Reported measurements

V2O3 by measurement -> melting point 1977 °C
B4C (congruent, at 18.5 at.% C) by measurement -> melting point 2450 °C
Sm2O3 by measurement -> melting point 2350 °C
TiSi2 (ε) by measurement -> melting point 1540 °C
FeO by measurement -> melting point 1360 °C
Pd (ccp) by measurement -> melting point 1552 °C
K2WO4 by measurement -> melting point 930 °C
Mn2O7 by measurement -> melting point 6 °C
U3Sb4 (incongruent, peritectic decomposition) by measurement -> melting point 1695 °C
Mg2Pb (CaF2 type) by measurement -> melting point 549 °C
K5P3O10 by measurement -> melting point 620 °C
Ta3B4 (δ, orthorhombic) by measurement -> melting point 2990 °C